Measured properties

formula	size of the conduction band offset (measured) [eV]
SrHfO3 (Pm-3m, cubic perovskite, with Si)	2.3